Experiments find that Mg3Mn3B2O10 (pinakiolite, natural mineral, minor Fe, Ca, Pb) has a density of 3.9 g/cm³.

Experiments find that AlN (reinforcement particles) has a density of 3.3 g/cm³.